NH4H2AsO4 (at 589 nm, tetragonal, along c, 298 K) | lab-measured | refractive index 1.522
(NH4)2Zn(SO4)2(H2O)6 (at 589 nm, monoclinic, middle principal value) | lab-measured | refractive index 1.493
AlN (film, at 250 nm) | lab-measured | refractive index 1.98
Pb (at 589.3 nm, 298 K) | lab-measured | refractive index 2.01
KI (at 750 nm, cubic) | lab-measured | refractive index 1.65
Ca2SiO4 (at 589 nm, β (larnite), monoclinic, greatest principal value) | lab-measured | refractive index 1.736
Cs2Zn(SO4)2(H2O)6 (at 671 nm, greatest principal value) | lab-measured | refractive index 1.5064
KCaAl3Si3O12(H2O)5 (at 589 nm, willhendersonite) | lab-measured | refractive index 1.511
CaCO3 (at 1000 nm, hexagonal, in the basal plane) | lab-measured | refractive index 1.6436
Al2O3 (R-3c, at 589 nm, corundum) | lab-measured | refractive index 1.765
SiO2 (P41212, at 589 nm, keatite, mean index) | lab-measured | refractive index 1.52
TlBr0.40Cl0.60 (at 589 nm, mixed crystal, slightly inhomogeneous, 44.4 wt% TlBr, 298 K) | lab-measured | refractive index 2.3367
Mg2PO4F (at 589 nm, middle principal value) | lab-measured | refractive index 1.5719
MgCrO4(H2O)7 (at 589 nm, orthorhombic, greatest principal value) | lab-measured | refractive index 1.568
Nb (at 1181 nm) | lab-measured | refractive index 1.44
MnSiO3 (at 589 nm, rhodonite, natural mineral, may contain Ca, greatest principal value) | lab-measured | refractive index 1.739
H2O (at 706.5 nm, ice, relative to vacuum, along c, 270 K) | lab-measured | refractive index 1.3074
Cu3(CO3)2(OH)2 (at 589 nm, azurite, least principal value) | lab-measured | refractive index 1.73
CuO (average index) | lab-measured | refractive index 2.84
Na2Cu(CO3)2(H2O)3 (P21/c, at 589 nm, chalconatronite, least principal value) | lab-measured | refractive index 1.483
Cu3(CO3)2(OH)2 (at 589 nm, azurite, single value) | lab-measured | refractive index 1.758
YAl3(BO3)4 (at 656.3 nm, Nd-doped (NYAB), along c) | lab-measured | refractive index 1.6987
KAl2OH(PO4)2(H2O)2 (at 589 nm, least principal value) | lab-measured | refractive index 1.562
SiC (at 193.7 nm, hexagonal, 298 K) | lab-measured | refractive index 4.05
C (Fd-3m, film, diamond, polycrystalline film by chemical transport reaction) | lab-measured | refractive index 2.38
Sb2S3 (stibnite, biaxial crystal) | lab-measured | refractive index 4.046
SrF2 | lab-measured | refractive index 1.44
Cu(IO3)2 (at 589 nm, α, greatest principal value) | lab-measured | refractive index 2
NaF (film, at 550 nm) | lab-measured | refractive index 1.34
NaAlSi3O8 (at 589 nm, monalbite, high-temperature form, least principal value) | lab-measured | refractive index 1.523
PbO (film, at 550 nm, crystalline film) | lab-measured | refractive index 2.6
InP (at the band-gap photon energy) | lab-measured | refractive index 3.41